Reported measurements

MnB | measured | magnetic order ferromagnetic
Pb2MnReO6 (C2/m) | measured | magnetic order ferrimagnetic
FeOHSO4 (Pnma, powder, noncollinear, two wave vectors, a,2b,2c magnetic cell, 4.2 K) | measured | magnetic order antiferromagnetic
NpPt3 | measured | magnetic order antiferromagnetic
CeCoGe2.25Si0.75 (I4mm, BaNiSn3 type) | measured | magnetic order antiferromagnetic
FeSn2 | measured | magnetic order antiferromagnetic
Mn0.5V0.5Te (P63/mmc, NiAs type) | measured | magnetic order antiferromagnetic
FeO (low-temperature form, rhombohedrally distorted NaCl type, iron-deficient Fe1-xO) | measured | magnetic order antiferromagnetic
La2NiMnO6 (ordered double perovskite) | measured | magnetic order ferromagnetic
Zn0.5Ni0.5Fe2O4 (Fd-3m, polycrystal, spinel) | measured | magnetic order ferrimagnetic
Cu3Bi(SeO3)2O2Cl (Pmmn, francisite) | measured | magnetic order antiferromagnetic
RbMnCl3 (P63/mmc, hexagonal, hexagonal BaTiO3 type, with weak ferromagnetism along c) | measured | magnetic order antiferromagnetic
LaFe0.5Cr0.5O3 (ceramic) | measured | magnetic order antiferromagnetic
UN (type I, single-K) | measured | magnetic order antiferromagnetic
BiFeO3 (film, G-type, epitaxial film on SrTiO3, mostly relaxed, spin cycloid modulated) | measured | magnetic order antiferromagnetic
Fe2SiO4 (Pnma, fayalite, canted moments on M1 site) | measured | magnetic order antiferromagnetic
ErRh4B4 (P42/nmc, CeCo4B4 type) | measured | magnetic order ferromagnetic
Fe0.2Cu0.8 (fcc, nanocrystalline metastable alloy) | measured | magnetic order ferromagnetic
FeGe (P6/mmm, CoSn type (B35), tentative attribution) | measured | magnetic order antiferromagnetic
Cs2CuCl2.6Br1.4 (tetragonal) | measured | magnetic order antiferromagnetic
CsMnF3 (hexagonal) | measured | magnetic order antiferromagnetic
LaTiO3 (orthorhombic perovskite, type-G, canted with weak ferromagnetic component) | measured | magnetic order antiferromagnetic
GdFe3 (R-3m, PuNi3 type) | measured | magnetic order ferrimagnetic
Ba2Mg2Fe12O22 (Y-type hexaferrite) | measured | magnetic order ferrimagnetic
CrI3 (monolayer, Ising, out-of-plane easy axis) | measured | magnetic order ferromagnetic
Ho (helical spin order superposed in perpendicular plane) | measured | magnetic order ferromagnetic
Cu0.5Co0.5Fe2O4 (powder, spinel, 298 K) | measured | magnetic order ferrimagnetic
Fe9S10 (hexagonal pyrrhotite, stable state below gamma-transition) | measured | magnetic order antiferromagnetic
BiCrO3 (with weak ferrimagnetism) | measured | magnetic order antiferromagnetic
Ba2CoWO6 (perovskite) | measured | magnetic order antiferromagnetic
Co3O4 (Fd-3m, spinel, bulk) | measured | magnetic order antiferromagnetic
BiMnO3 (perovskite, prepared at 40 kbar and 700 C) | measured | magnetic order ferromagnetic